Experiments find that CO (P63/mmc, β, hcp, 65 K) has a density of 0.93 g/cm³. Experiment gives LiBa5GaN3F5 (orthorhombic) a density of 5.5 g/cm³. Experiments find that K2SO4 has a density of 2.7 g/cm³. Experiments find that Zr(SO4)2(H2O) (P21/c, α) has a density of 2.8 g/cm³. Experiments find that Cr3B2 has a density of 6.1 g/cm³. Experiment gives ZnSO4(H2O)7 (orthorhombic, 298 K) a density of 2 g/cm³. Experiments find that CuDy3GeS7 (hexagonal, calculated from X-ray cell) has a density of 5.8 g/cm³. Experiments find that MoB (I41/amd, α) has a density of 8.7 g/cm³. Experiments find that PbFe2(SeO3)4 (triclinic, calculated from X-ray cell) has a density of 5.1 g/cm³. Experiment gives Cu2Cl(OH)3 (atacamite) a density of 3.8 g/cm³. Experiments find that MoB (α, tetragonal, theoretical density) has a density of 8.8 g/cm³. Experiment gives Bi2(TeO3)2(SeO4) (C2/c, calculated from unit cell) a density of 6.8 g/cm³. Experiments find that FeCl3(H2O)6 (hydromolysite) has a density of 1.8 g/cm³. Experiment gives GeO2 (P3121, trigonal, C8 type) a density of 4.2 g/cm³. Experiment gives MnCO3 (R-3c, rhodochrosite, calcite type, specific gravity) a density of 3.7 g/cm³. Experiment gives Mg3Al2(SiO4)3 (Ia-3d, garnet, given as specific gravity) a density of 3.6 g/cm³. Experiments find that Fe2Ti3O9 (kalkowskite, specific gravity of mineral) has a density of 4 g/cm³. Experiments find that W2C (β) has a density of 17 g/cm³. Experiment gives Pt (cubic, specific gravity of mineral) a density of 22 g/cm³. Experiments find that Sb (299 K) has a density of 6.7 g/cm³. Experiments find that CaMn4Si5O15 (rhodonite) has a density of 3.8 g/cm³. Experiments find that Zr(OH)4 (powder, amorphous) has a density of 3.2 g/cm³. Experiment gives CaCO3 (R-3c, calcite, specific gravity, natural mineral) a density of 2.7 g/cm³. Experiment gives CaAl2Si2O7(OH)2(H2O) (Cmcm, lawsonite) a density of 3.1 g/cm³.